Laboratory data

Task: give the experimental result for K0.4675Na0.4675Li0.065NbO3 (ceramic).
Answer: static permittivity 680

Q: What static permittivity has been measured for KH2AsO4 (clamped, along c)?
A: 19.

Task: give the experimental result for PbI2 (298 K).
Answer: static permittivity 21

Task: give the experimental result for BiI3 (in the basal plane).
Answer: static permittivity 54

Task: give the experimental result for La(Zn0.5Ti0.5)O3 (ceramic, microwave frequency, sol-gel).
Answer: static permittivity 30

Q: What static permittivity has been measured for PbMg0.25Mn0.25W0.5O3 (ceramic, monoclinic perovskite, 293 K)?
A: 300.

Task: give the experimental result for MgO (substrate, microwave).
Answer: static permittivity 9.8

Q: What static permittivity has been measured for Li3(Mg0.98Co0.02)2NbO6 (ceramic, microwave frequency)?
A: 15.22.